Values from experiment

Ca3AlSb3 (orthorhombic) by measurement -> unit cell a = 12.835 Å, b = 4.489 Å, c = 14.282 Å
LiIn2Ba3N0.83 (cubic) by measurement -> unit cell a = 14.913 Å
SmSO4 (orthorhombic) by measurement -> unit cell a = 8.45 Å, b = 5.38 Å, c = 6.91 Å
Pu (bcc, high-temperature phase, above 750 K) by measurement -> unit cell a = 3.638 Å
N2H6SO4 by measurement -> unit cell a = 8.251 Å, b = 9.159 Å, c = 5.532 Å
BaTiO3 (hexagonal, phase stable above 1330 C) by measurement -> unit cell a = 5.74 Å, c = 14 Å
CoF2 (tetragonal) by measurement -> unit cell a = 4.71 Å, c = 3.169 Å
V2B(PO4)3 (hexagonal) by measurement -> unit cell a = 13.988 Å, c = 7.452 Å
Mg2Sn (Fm-3m, fluorite type) by measurement -> unit cell a = 6.763 Å
Cs2Ti(VO2)3(PO4)3 (P6cc) by measurement -> unit cell a = 13.765 Å, c = 9.475 Å
GdCu0.67Ge1.33 (P6/mmm, AlB2 type) by measurement -> unit cell a = 4.136 Å, c = 4.041 Å
Ba(Cu0.33Nb0.67)O3 (tetragonal perovskite) by measurement -> unit cell a = 8.04 Å, c = 8.4 Å